According to lab measurements, SiC (6H, n-type, donor density 1e16 cm-3, in the basal plane) has an electron mobility of 400 cm²/(V s).